Task: give the experimental result for MgSiO3 (at 589 nm, enstatite).
Answer: birefringence 0.01

Task: give the experimental result for Be3Al2Si6O18 (at 589 nm, beryl, golden variety).
Answer: birefringence 0.005

Task: give the experimental result for CaMgSi2O6 (at 589 nm, diopside).
Answer: birefringence 0.032

Q: What birefringence has been measured for CaZrAl9O15(BO3) (at 589 nm, painite)?
A: 0.029.

Task: give the experimental result for YPO4 (I41/amd, xenotime).
Answer: birefringence 0.096

Task: give the experimental result for Pb5(PO4)3Cl (at 589 nm, pyromorphite).
Answer: birefringence 0.011

Task: give the experimental result for Li(N2H5)SO4 (Pna21, at 551 nm, orthorhombic, n_a - n_b, 298 K).
Answer: birefringence 0.00235

Task: give the experimental result for CaTiO3 (at 589 nm, perovskite, orthorhombic).
Answer: birefringence 0.002